Measured properties

composition & method & heat of adsorption [kcal/mol] \\
\hline
MnO2 (van der Waals adsorption, for CO2, 293 K) & experiment & 5.5 \\
C (graphite, graphitized carbon black, isosteric, zero-coverage limit, for C4H10, 341 to 433 K) & experiment & 8.1 \\
W (polycrystal, desorption activation energy per O atom, very low coverage, for O) & experiment & 162 \\
W (polycrystal, for N2, 243 K) & experiment & 81 \\
Re (polycrystal, most strongly bound state (beta3), for CO, 298 K) & experiment & 62.3 \\
Ni (film, zero coverage, for C2H4) & experiment & 58 \\
C (powder, graphite, graphitized thermal carbon black, for dioxane, 373 K) & experiment & 9.8 \\
W (chemisorption, for B) & experiment & 140 \\
MnO2 (van der Waals adsorption, below 0 C, for CO) & experiment & 2.6 \\
Ag ((110) face, low coverage, per adsorbed atom, for O) & experiment & 80 \\
Pt ((111) face, atop site, for CO) & experiment & 34.6 \\
Ir ((111) face, fcc, for N) & experiment & 127 \\
W (for Cs) & experiment & 64 \\
Fe (film, initial heat, evaporated film, for CO) & experiment & 46 \\
C (graphite, graphitized carbon, near zero loading, for Kr) & experiment & 2.8 \\
Ir ((321) face, initial, low coverage (maximum value), for Xe) & experiment & 7.8 \\